compound & method & Vickers hardness [GPa] \\
\hline
ZrO2 (polycrystal) & experiment & 13.2 \\
SiC (ceramic, α, micro-hardness) & experiment & 30 \\
Cr2AlC (polycrystal, 99% dense, 2 um grains) & experiment & 6.4 \\
SiO2 (amorphous) & experiment & 6.2 \\
Pb((Zn0.3333Nb0.6667)0.3(Zr0.47Ti0.53)0.7)O3 (ceramic, perovskite, fine-grained, mean grain size 0.65 um) & experiment & 5 \\
SiC ((001) face, 6H, platelets with minor 4H, 298 K) & experiment & 30 \\
VN & experiment & 15.23 \\
TiB2 (ceramic, approximate, 298 K) & experiment & 32 \\
KNO3 & experiment & 0.268 \\
Ti3AlC2 (polycrystal) & experiment & 4.1 \\
Al (polycrystal, 20 g load, high-purity, rapidly solidified ribbon series) & experiment & 0.22 \\
(Co0.855Nb0.145)95B5 (amorphous) & experiment & 7.8 \\